Measured properties

Researchers measured NaCl (Fm-3m, rock salt, Hill average of measured single-crystal constants, elastic, 297 K) and found that its Debye temperature is 305.5 K.
When HfNbTaTiZr (Im-3m, bcc, calorimetric) is measured, the Debye temperature is 212 K.
When CdCr2S4 (from heat capacity, 172-673 K, calorimetric) is measured, the Debye temperature is 415 K.
When Na (from specific heat at T near half the Debye temperature, calorimetric) is measured, the Debye temperature is 150 K.
When Ca (Debye fit where cv is half the Dulong-Petit value, calorimetric) is measured, the Debye temperature is 230 K.
Researchers measured Re and found that its Debye temperature is 430 K.
When C (Fd-3m, diamond, from specific heat between 1/2 and 3/4 of the Debye temperature, calorimetric) is measured, the Debye temperature is 1860 K.
Researchers measured As (Debye fit where heat capacity is half the Dulong-Petit value, calorimetric) and found that its Debye temperature is 285 K.
When Na0.52WO3 (cubic, Hill average from measured single-crystal constants, elastic, 521 K) is measured, the Debye temperature is 604.5 K.
Researchers measured Ti (zone-refined, resistance ratio 110-145, fit 1.4-4.2 K, calorimetric) and found that its Debye temperature is 423 K.
Researchers measured Al (Debye curve fitted at T near the Debye temperature, calorimetric) and found that its Debye temperature is 398 K.
When Hg5In2Te8 (F-43m, elastic, 77 K) is measured, the Debye temperature is 142 K.
Researchers measured Li (fit at T near theta/2, calorimetric) and found that its Debye temperature is 420 K.
Researchers measured C (Fd-3m, diamond, approximate value) and found that its Debye temperature is 2000 K.
Researchers measured LaN (calorimetric) and found that its Debye temperature is 300 K.
Researchers measured K2CuF4 (tetragonal, from room-temperature elastic constants, Hill average, elastic, 298 K) and found that its Debye temperature is 328.3 K.
Researchers measured Cu3Pd (disordered, calorimetric) and found that its Debye temperature is 323 K.
Researchers measured VO2 (from Cp at 50-100 K using Debye function tables, calorimetric, 50 to 100 K) and found that its Debye temperature is 700 K.
Researchers measured YBa2Cu3O7 (Y-123, approximate, sample with single transition, fit for T^2 = 0.16-36 K2, calorimetric) and found that its Debye temperature is 374 K.
When Co (elastic) is measured, the Debye temperature is 446 K.
When Al (from temperature where cv = 2.856R, calorimetric) is measured, the Debye temperature is 420 K.
Researchers measured MgAl2O4 (Fd-3m, spinel, Hill average from single-crystal elastic constants, elastic, 298 K) and found that its Debye temperature is 863 K.
Researchers measured ZnS (F-43m, zinc blende, elastic) and found that its Debye temperature is 350 K.
Researchers measured Zn (limit T to 0 K, elastic) and found that its Debye temperature is 327 K.